compound & method & ferroelectric Curie temperature [°C] \\
\hline
K0.458325Na0.458325Li0.05335Ag0.03Nb0.97Ta0.03O3 (ceramic, perovskite) & experiment & 440 \\
Rb2ZnCl4 (incommensurate to commensurate ferroelectric transition) & experiment & -83 \\
Ba0.75Ca0.25Nb2O6 & experiment & 250 \\
Pb(Mg0.33Nb0.67)O3 & experiment & -8 \\
LiTaO3 (melt Ta/Li ratio 0.95) & experiment & 625 \\
Pb0.72La0.28TiO3 (perovskite, nominal composition, 28% La) & experiment & -25 \\
BaTiO3 (approximate, paraelectric to ferroelectric) & experiment & 120 \\
K0.46Na0.54NbO3 (ceramic, K4CuNb8O23-added (hard)) & experiment & 398 \\
Sr9MgNb14O45 (tungsten bronze type) & experiment & 10 \\
Pb6Bi4W2O18 & experiment & 400 \\
BaTiO3 & experiment & 121 \\
NaBa5TiNb9O30 & experiment & 414 \\
BaTiO3 (cubic to tetragonal) & experiment & 130 \\